Values from experiment

Measurements on InAs (F-43m, zincblende, 300 K) yield a pressure slope of the gap of 100 meV/GPa.
By experiment, one obtains for GaAs a pressure slope of the gap of 115 meV/GPa.
Measurements on GaSb (direct, zone-centre minimum) yield a pressure slope of the gap of 145 meV/GPa.
Measurements on PbSe (conduction minimum at L) yield a pressure slope of the gap of -91 meV/GPa.
Measurements on CdSe (P63mc, wurtzite) yield a pressure slope of the gap of 40 meV/GPa.
Measurements on InN (P63mc, wurtzite) yield a pressure slope of the gap of 27 meV/GPa.
Measurements on HgTe (F-43m, zincblende, s-p gap of inverted band structure, 4 K) yield a pressure slope of the gap of 85 meV/GPa.
Measurements on CsI (Pm-3m, CsCl structure, from exciton energy shift) yield a pressure slope of the gap of 180 meV/GPa.
By experiment, one obtains for AgIn5S8 (spinel, indirect gap, optical absorption, 298 K) a pressure slope of the gap of 47 meV/GPa.
Measurements on TlInSe1.8S0.2 (TlSe type, indirect gap, optical absorption) yield a pressure slope of the gap of -143 meV/GPa.
By experiment, one obtains for YbSe (Fm-3m) a pressure slope of the gap of -98 meV/GPa.
By experiment, one obtains for Hg0.905Cd0.095Te (signed Gamma6-Gamma8 gap E0) a pressure slope of the gap of 104 meV/GPa.